Reported measurements

composition, source, saturation moment per atom [μB]
Fe2O3 (γ), experimental, 0.48
HoAl1.55Ni0.45, experimental, 2.68
GdFe1.5Al0.5, experimental, 1.62
"Sr2CrReO6 (I4/m, double perovskite, at 5 T, 76.7% B-site order, 4.2 K)", experimental, 0.086
"Dy1.152Fe4B4 (magnetisation in 1.8 T, 4.2 K)", experimental, 0.623
"Pr3Tl (approximate value, per Pr atom)", experimental, 0.563
Fe, experimental, 2.22
Co0.827Mn0.173, experimental, 0.89
"Co0.3Zn0.7Fe2O4 (extrapolated to 0 K and infinite field, 0 K)", experimental, 0.7
"UIr (P21, monoclinic, FM1, ordered moment per U atom)", experimental, 0.25
"Dy (α′, along a, 0 K)", experimental, 10.33
"Ti0.99Co0.01O2 (powder, rutile, solid state reaction)", experimental, 0.00583
"BiMnO3 (C2/c, monoclinic perovskite)", experimental, 0.72
Ni, experimental, 0.604
Na2NiFeF7 (weberite type), experimental, 0.209
"Ho3Co11B4 (at 8 T, 4.2 K)", experimental, 0.7656
Ni0.6Zn0.4Fe2O4, experimental, 0.7
"MnFe2O4 (Fd-3m, spinel, 300 K)", experimental, 0.467
"MgRhFeO4 (Fd-3m, polycrystal, spinel)", experimental, 0.109
Co (bulk value), experimental, 1.7
"Y2Fe14B (tetragonal R2Fe14B, 77 K)", experimental, 1.79
"NpMn2 (Fd-3m, cubic Laves phase (MgCu2 type))", experimental, 0.13
"MgAl0.3Fe1.7O4 (Fd-3m, spinel, air quenched, 110 K)", experimental, 0.167
"YCo4B (P6/mmm, CeCo4B type, 4.2 K)", experimental, 0.442
ErRh4B4, experimental, 0.944
PrMn2Ge2 (0 K), experimental, 1.18
"Fe3(PO4)2(H2O)4 (ludlamite, net moment of canted spin array, along b)", experimental, 0.0972
Co2MnAl (Heusler), experimental, 1.01
"HoMn2Si2 (I4/mmm, powder, ThCr2Si2 type, at 20 kOe, 4.2 K)", experimental, 1.33
"Co2FeAl (Pm-3m, polycrystal, B2, Fe/Al disordered, quenched, 4.2 K)", experimental, 1.29
"Th2Fe7 (P63/mmc, Ce2Ni7 type, 0 K)", experimental, 1.07
Ni (crystalline Ni), experimental, 0.6